La2NiGe3 is a metal, with no bandgap. Zinc germanium phosphide (ZnGeP2) possesses a bandgap of 2.2 eV. Rubidium germanium tribromide (RbGeBr3) is a semiconductor with a bandgap of 2.74 eV. GeLaPt is a metal (E_g = 0 eV).